In the laboratory, Al2O3 (R-3c, corundum, printed as specific gravity) shows a density of 4 g/cm³.
According to lab measurements, MgSiO3 (Pnma, bridgmanite, GdFeO3-type perovskite) has a density of 4.1 g/cm³.
According to lab measurements, KCNO (fulminate) has a density of 1.8 g/cm³.
In the laboratory, Co2P shows a density of 7.4 g/cm³.
In the laboratory, Ag2S (acanthite or argentite, not distinguished) shows a density of 7 g/cm³.
According to lab measurements, WC (simple hexagonal, theoretical density) has a density of 15.77 g/cm³.
In the laboratory, KAl3Si3O10(OH)2 (muscovite, approximate, 298 K) shows a density of 2.8 g/cm³.
In the laboratory, LuRu4B4 (I41/acd) shows a density of 10.03 g/cm³.
In the laboratory, CaSi2B2O8 (danburite, 298 K) shows a density of 3 g/cm³.
In the laboratory, Ba2BiInSe5 (Cmc21, X-ray density, 293 K) shows a density of 6.049 g/cm³.
In the laboratory, Tb (293 K) shows a density of 8.3 g/cm³.
According to lab measurements, Fe2O3 (given as specific gravity) has a density of 5.12 g/cm³.